Values from experiment

Co0.35Fe0.65 (approximate composition, typical value, along [111]) by measurement -> saturation magnetostriction 20 10⁻⁶
Ni90Pd10 (polycrystal, 90 K) by measurement -> saturation magnetostriction -40 10⁻⁶
Co0.8Fe2.2O4 (before magnetic field annealing, along [100]) by measurement -> saturation magnetostriction -515 10⁻⁶
Fe3O4 (magnetite, along [100]) by measurement -> saturation magnetostriction -21.8 10⁻⁶
Fe0.105Ni0.895 (polycrystal, at 1050 Oe) by measurement -> saturation magnetostriction -15 10⁻⁶
Ni81Fe19 by measurement -> saturation magnetostriction 0.5 10⁻⁶
Fe80B14Si6 (amorphous) by measurement -> saturation magnetostriction 30 10⁻⁶
Fe3O4 (polycrystal, non-oriented polycrystal, 298 K) by measurement -> saturation magnetostriction 40 10⁻⁶
Fe3O4 (along [111], 298 K) by measurement -> saturation magnetostriction 81 10⁻⁶
Fe78Si3B19 (amorphous, melt-quenched ribbon, 298 K) by measurement -> saturation magnetostriction 34.4 10⁻⁶
Fe3Al (Fm-3m, D03, ordered, along [100], 298 K) by measurement -> saturation magnetostriction 70 10⁻⁶
Y3Fe5O12 (Ia-3d, garnet, along [100], 196 K) by measurement -> saturation magnetostriction -1.1 10⁻⁶
(CoO)0.38(Fe2O3)0.62 (polycrystal, 298 K) by measurement -> saturation magnetostriction -80 10⁻⁶
Ni0.8Zn0.2Fe2O4 (spinel) by measurement -> saturation magnetostriction -18.5 10⁻⁶
Mn0.6Zn0.3Fe2.1O4 (along [111], 298 K) by measurement -> saturation magnetostriction 14 10⁻⁶
Mn0.10Fe2.90O4 (along [111], 293 K) by measurement -> saturation magnetostriction 75 10⁻⁶
Ni0.8Fe2.2O4 (cubic, along [111]) by measurement -> saturation magnetostriction -4 10⁻⁶
CoFe2O4 (along [100], 298 K) by measurement -> saturation magnetostriction -670 10⁻⁶
Bi0.5Ca2.5Fe3.75V1.25O12 (garnet, along [111], 300 K) by measurement -> saturation magnetostriction -1.2 10⁻⁶
Y3Fe4.81Al0.19O12 (along [111], 300 K) by measurement -> saturation magnetostriction -3.45 10⁻⁶
(MgO)57(Fe2O3)43 (nominal oxide composition, along [100], 300 K) by measurement -> saturation magnetostriction -25.8 10⁻⁶
Fe3O4 (spinel, along [100], 298 K) by measurement -> saturation magnetostriction -17 10⁻⁶
Mg0.63Fe1.26Mn1.11O4 (spinel, along [111]) by measurement -> saturation magnetostriction -2.6 10⁻⁶
Fe (Im-3m, bcc, along [111], 298 K) by measurement -> saturation magnetostriction -18.8 10⁻⁶